Values from experiment

By experiment, one obtains for Pd (wrought metal) a resistivity of 9.93 μΩ cm.
By experiment, one obtains for Ce (P63/mmc, hcp) a resistivity of 85.4 μΩ cm.
Measurements on Fe (99.99+% pure, 293 K) yield a resistivity of 9.71 μΩ cm.
By experiment, one obtains for Cu0.854Zn0.146 (polycrystal, 293 K) a resistivity of 4.54 μΩ cm.
By experiment, one obtains for Eu (Im-3m, bcc, 298 K) a resistivity of 81 μΩ cm.
By experiment, one obtains for WSi2 (film, cosputtered alloy film) a resistivity of 70 μΩ cm.
By experiment, one obtains for Ni (273 K) a resistivity of 5.88 μΩ cm.
By experiment, one obtains for Y (electrical conductivity, 298 K) a resistivity of 55.6 μΩ cm.
By experiment, one obtains for Pd (temperature-dependent part, residual resistivity subtracted, 70 K) a resistivity of 1.3 μΩ cm.
By experiment, one obtains for CuAl (body-centered orthorhombic) a resistivity of 11.4 μΩ cm.
By experiment, one obtains for Al (film, 100 nm thick film, large residual part, 300 K) a resistivity of 5.5 μΩ cm.
By experiment, one obtains for ZrN (cubic, 293 K) a resistivity of 20 μΩ cm.
By experiment, one obtains for Ag0.848Pd0.152 (solid solution) a resistivity of 8.38 μΩ cm.
By experiment, one obtains for Cu (copper for windings, 293 K) a resistivity of 1.72 μΩ cm.
Measurements on Sn (298 K) yield a resistivity of 12.7 μΩ cm.
By experiment, one obtains for Cr3C2 (orthorhombic) a resistivity of 75 μΩ cm.